| Compound | Band gap (eV) |
|---|---|
| CdYb2S4 | 2.5 |
| MgYb2S4 | 2.5 |
| Ba3GeTeS4 | 2.5 |
| CuY3GeS7 | 2.12 |